Values from experiment

According to lab measurements, RbFe(SO4)2(H2O)12 (298 K) has a unit cell of a = 12.323 Å.
In the laboratory, FePt (P4/mmm, L1_0, face-centred tetragonal cell) shows a unit cell of a = 3.86 Å.
According to lab measurements, WO2 (monoclinic) has a unit cell of a = 5.56 Å, b = 4.89 Å, c = 5.66 Å.
According to lab measurements, Cu4Ti3 (tetragonal) has a unit cell of a = 3.13 Å, c = 19.94 Å.
According to lab measurements, UN0.94C0.06 has a unit cell of a = 4.894 Å.
According to lab measurements, Cr2N (hexagonal) has a unit cell of c = 4.484 Å.
According to lab measurements, IrLu (Pm-3m, CsCl type) has a unit cell of a = 3.33 Å.
In the laboratory, NiO (Fm-3m, bunsenite, rock-salt) shows a unit cell of a = 4.179 Å.
In the laboratory, Ca3Nd7(SiO4)6O1.5 (P63/m, powder, apatite, 298 K) shows a unit cell of a = 9.541 Å, c = 7.013 Å.
In the laboratory, Ca(OH)2 (P-3m1, CdI2 type) shows a unit cell of a = 3.6 Å, c = 4.9 Å.
According to lab measurements, MnGa (orthorhombic (2/1, 1/1) approximant) has a unit cell of a = 20.4 Å, b = 12.5 Å, c = 14.8 Å.
In the laboratory, InN shows a unit cell of c = 5.709 Å.